Reported measurements

| formula | saturation moment per atom [μB], lab-measured |
|---|---|
| Pr2Co7Fe10 (77 K) | 1.93 |
| Fe (α) | 2.216 |